Laboratory data

Fe (150 K) by measurement -> resistivity 3.1 μΩ cm
Ag (423 K) by measurement -> resistivity 2.4 μΩ cm
Cs (conductivity, 298 K) by measurement -> resistivity 20 μΩ cm
Cu0.8045Zn0.1955 (293 K) by measurement -> resistivity 5.2 μΩ cm
Hf (hcp, 298 K) by measurement -> resistivity 35 μΩ cm
Ba (polycrystal, 600 K) by measurement -> resistivity 98 μΩ cm
Pt0.936Ni0.064 (2% Ni taken as weight percent, 293 K) by measurement -> resistivity 15 μΩ cm
Pt (ideally pure, 200 K) by measurement -> resistivity 6.8 μΩ cm
Zn (ideal, residual resistivity subtracted, 80 K) by measurement -> resistivity 1.2 μΩ cm
Cu (polycrystal, oxygen-free high-conductivity, annealed) by measurement -> resistivity 1.7 μΩ cm
Pt (bulk) by measurement -> resistivity 11 μΩ cm
Ta (polycrystal, 500 K) by measurement -> resistivity 23 μΩ cm
Pb (conductivity, 293 K) by measurement -> resistivity 21 μΩ cm
Ag (polycrystal, wrought, annealed) by measurement -> resistivity 1.6 μΩ cm
Al (solid at melting point, 933.2 K) by measurement -> resistivity 11 μΩ cm
Hg (solid, not corrected for thermal expansion, slightly too high, in the basal plane, 227.65 K) by measurement -> resistivity 23 μΩ cm
Cu (film, electrodeposited, annealed) by measurement -> resistivity 2 μΩ cm
Os (293 K) by measurement -> resistivity 9.2 μΩ cm
Tl (conductivity, pure, 90 K) by measurement -> resistivity 4.1 μΩ cm
Ir0.25Pt0.75 by measurement -> resistivity 32 μΩ cm
V5Si3 by measurement -> resistivity 114 μΩ cm
YBa2Cu4O8 (in the basal plane, 100 K) by measurement -> resistivity 20 μΩ cm
Zn by measurement -> resistivity 5.2 μΩ cm
Nb4AlC3 (ceramic, spark plasma sintered, minor Al3Nb impurity, 1100 K) by measurement -> resistivity 132 μΩ cm